Values from experiment

As measured, KLaSiO4 is found to have a unit cell of a = 11.03 Å, c = 8.99 Å.
As measured, LiTa3O8 (powder, M) is found to have a unit cell of a = 9.41 Å, b = 11.521 Å, c = 5.051 Å.